Ge (film, at 2000 nm, 298 K) | measured | refractive index 4
Pb2Mn2Si2O9 (C2221, at 589 nm, kentrolite, least principal value) | measured | refractive index 2.1
CaMgSi2O6 (at 589 nm, diopside, greatest principal value) | measured | refractive index 1.708
KCl (Fm-3m, n infinity, electronic limit, no wavelength) | measured | refractive index 1.475
MgF2 (at 587.56 nm, along c, 292.65 K) | measured | refractive index 1.3896
Si3N4 (amorphous, film, at 632.8 nm, deposited at 380 C, contains hydrogen (Si-H 12-16%, N-H 2-7%)) | measured | refractive index 2
Hg(ClO4)2(H2O)6 (at 589 nm, along c) | measured | refractive index 1.509
SiO2 (at 589 nm, α-quartz, middle principal value) | measured | refractive index 1.544